Measured properties

Experiments find that Ag (Debye curve fitted where Cm = half of 3R, calorimetric) has a Debye temperature of 215 K.

Experiments find that CaTiO3 has a Debye temperature of 750 K.

Experiments find that C (diamond, from low-temperature T^3 heat capacity, calorimetric) has a Debye temperature of 2230 K.

Experiment gives Mo (Debye fit where heat capacity is half the Dulong-Petit value, calorimetric) a Debye temperature of 380 K.

Experiment gives Fe (from specific heat at T near half the Debye temperature, calorimetric) a Debye temperature of 460 K.

Experiment gives Pu (α, 0 K) a Debye temperature of 171 K.

Experiment gives KCl a Debye temperature of 236 K.

Experiments find that SrAuSi3 (I4mm, polycrystal, BaNiSn3 type, calorimetric) has a Debye temperature of 410 K.

Experiments find that Pb (calorimetric) has a Debye temperature of 90 K.

Experiment gives VN (Fm-3m, B1, computed per mole of metal atoms, not per mole of all atoms, calorimetric) a Debye temperature of 420 K.

Experiments find that Tb (from heat capacity at T near half the Debye temperature, calorimetric) has a Debye temperature of 175 K.

Experiments find that MgO (elastic, 1300 K) has a Debye temperature of 857 K.

Experiment gives C (diamond) a Debye temperature of 2220 K.

Experiments find that Mg has a Debye temperature of 357 K.

Experiment gives Al70.5Pd21Re8.5 (icosahedral quasicrystal, Mackay-type, calorimetric) a Debye temperature of 425 K.

Experiment gives Al2O3 (R-3c, corundum, from room-temperature mean sound velocity, elastic) a Debye temperature of 1030 K.